Experimental results

In the laboratory, Gd3Ga5O12 (garnet, Hill average of single-crystal constants, adiabatic, 298 K) shows a bulk modulus of 171.9 GPa.
In the laboratory, PbMoO4 (adiabatic, Hill average from single-crystal elastic constants, 298 K) shows a bulk modulus of 70.71 GPa.
According to lab measurements, Sc (298 K) has a bulk modulus of 56.7 GPa.
According to lab measurements, Si (Fd-3m, diamond, low-temperature limit) has a bulk modulus of 99.5 GPa.
According to lab measurements, Li (Im-3m, bcc) has a bulk modulus of 11 GPa.
In the laboratory, In shows a bulk modulus of 42 GPa.
In the laboratory, Ca3Cr2Si3O12 (Ia-3d, powder, uvarovite, Birch fit with B' fixed at 5, 298 K) shows a bulk modulus of 155 GPa.
According to lab measurements, LiI (298 K) has a bulk modulus of 17 GPa.
In the laboratory, CdS shows a bulk modulus of 59 GPa.
In the laboratory, Zn (Rydberg-Vinet fit, updated ruby pressure scale, 300 K) shows a bulk modulus of 62.2 GPa.
According to lab measurements, SrCl2 (Fm-3m, fluorite, adiabatic, from single-crystal constants, 300 K) has a bulk modulus of 33.5 GPa.
According to lab measurements, BN (R3m, rhombohedral) has a bulk modulus of 33.4 GPa.